Laboratory data

Ga (Cmcm, γ, metastable phase) by measurement -> melting point -35.6 °C
Nd2Te3 (orthorhombic) by measurement -> melting point 1377 °C
BiS (in inert atmosphere) by measurement -> melting point 680 °C
Cu(NO3)2(H2O)3 by measurement -> melting point 112 °C
Ca3SiO5 (hexagonal) by measurement -> melting point 2070 °C
LiTaO3 (congruent melting composition, Li:Ta about 48.5:51.5) by measurement -> melting point 1650 °C
SnH4 by measurement -> melting point -150 °C
Y5Si3 (congruent) by measurement -> melting point 1850 °C